compound, source, transverse speed of sound [km/s]
Y3Al5O12 (along [100]), experimental, 5.03